Task: give the experimental result for Zr (P63/mmc, α, for Co, along c, 860 to 990 K).
Answer: diffusion prefactor D0 40000 cm²/s

Q: What diffusion prefactor D0 has been measured for Th (beta, for C, 1713 to 1953 K)?
A: 0.022 cm²/s.

Task: give the experimental result for Re (for C, 1503 to 2003 K).
Answer: diffusion prefactor D0 0.1 cm²/s

Q: What diffusion prefactor D0 has been measured for Ni0.506Co0.494 (for Co, 1383 to 1592 K)?
A: 0.18 cm²/s.

Task: give the experimental result for TiO2 (for O).
Answer: diffusion prefactor D0 0.002 cm²/s

Q: What diffusion prefactor D0 has been measured for Ti (alpha, for Fe, along c, 877 to 1136 K)?
A: 0.0047 cm²/s.

Task: give the experimental result for Ni (dilute, for Fe).
Answer: diffusion prefactor D0 0.8 cm²/s

Task: give the experimental result for Fe0.9813Si0.0187 (polycrystal, for Fe, 1073 to 1373 K).
Answer: diffusion prefactor D0 77 cm²/s

Q: What diffusion prefactor D0 has been measured for Fe0.9944Al0.0056 (for Fe, 1273 to 1523 K)?
A: 4.3 cm²/s.

Q: What diffusion prefactor D0 has been measured for Tl (alpha, for Tl, along c, 420 to 500 K)?
A: 0.4 cm²/s.

Task: give the experimental result for Ag (for Ag).
Answer: diffusion prefactor D0 0.9 cm²/s

Q: What diffusion prefactor D0 has been measured for Ni (Fm-3m, fcc, for D)?
A: 0.0048 cm²/s.

Q: What diffusion prefactor D0 has been measured for Ag (fcc, for Au)?
A: 0.41 cm²/s.

Q: What diffusion prefactor D0 has been measured for Cd (for Cd, along c, 420 to 600 K)?
A: 0.11 cm²/s.

Task: give the experimental result for MoO3 (for O, 683 to 773 K).
Answer: diffusion prefactor D0 9.1e-08 cm²/s

Q: What diffusion prefactor D0 has been measured for Zr (α, best mean over whole range, solid solution, for O, 563 to 1773 K)?
A: 1.3 cm²/s.